GaAs (bulk section of profile, for Au, 1013 to 1298 K) by measurement -> activation energy of diffusion 1 eV
Ge (self-diffusion, average of several measurements, for Ge, 1003 to 1203 K) by measurement -> activation energy of diffusion 3 eV
GaAs (high arsenic vapour pressure, where pressure dependence saturates, for S) by measurement -> activation energy of diffusion 2.6 eV
Ti (dilute, for Co, 1193 to 1503 K) by measurement -> activation energy of diffusion 1.33 eV
Ag (tracer, trace amounts, for Sb, 742 to 1215 K) by measurement -> activation energy of diffusion 1.6617 eV
Si (intrinsic doping, inert ambient, for As, 1113 to 1523 K) by measurement -> activation energy of diffusion 4.05 eV
Fe (Fm-3m, fcc, for C) by measurement -> activation energy of diffusion 1.43 eV
Pd (α, tritium; solubility converted from hydrogen data, for T, 473 to 873 K) by measurement -> activation energy of diffusion 0.213 eV
Si (intrinsic diffusion, for B) by measurement -> activation energy of diffusion 3.7 eV
InSb (high Zn concentration, D0 6.3e8 cm2/s, for Zn) by measurement -> activation energy of diffusion 2.61 eV
Al2O3 (R-3c, α (corundum), intrinsic, for O) by measurement -> activation energy of diffusion 6.59 eV
TiC0.970 (for C, 2273 to 2373 K) by measurement -> activation energy of diffusion 4.2367 eV